Experimental results

By experiment, one obtains for SiC (4H, Z1/2 centre, acceptor, (2-/0), for carbon vacancy) a defect level below the conduction band of 0.68 eV.